Measured properties

composition & method & thermal conductivity [W/(m K)] \\
\hline
UO2 (nonporous, 1273 K) & experiment & 3.41 \\
NbC (approximate value, 1773 K) & experiment & 32 \\
BeO (ceramic, 99% beryllia) & experiment & 250 \\
Mg2SiO4 (forsterite, 293 K) & experiment & 6 \\